compound	melting point (lab-measured) [°C]
HfCl4 (α)	432
SrGa2S4 (Fddd, orthorhombic)	1200
KCl	767
Mn2Sb (congruent maximum, 99.8% pure Mn used)	948
CdBr2	568
Cu2Se	1100
YPO4	2000
MoSi2 (ceramic)	2030
UN (congruent, at 2.5 atm)	2850
Ni3Sn4	794
KCr(SO4)2(H2O)12 (alum)	89
TiN	2930
H2O (ice, at 1 atm, pure air-free water)	0.0025
Si(NCO)4	26
Ge2As2Te5 (trigonal, incongruent)	449
PbTe (Fm-3m, rock-salt)	924
WC	2867
RbBr2Cl	76
Ni (commercial purity, >99%)	1455
GaS (hexagonal lamellar)	962
CoB (Pnma, FeB type)	1500
Ti5Si4 (Zr5Si4 type, incongruent)	1920
CsUF5	730
MnGaGe (incongruent (peritectic))	616